Experimental results

compound	Debye temperature (experimental) [K]
Ni5Zr (F-43m, AuBe5 type)	485
Rh0.65Cu0.35 (Rh removed from surface, calorimetric)	346
K	91
KBr (Fm-3m, NaCl structure, from room-temperature elastic constants, elastic, 298 K)	172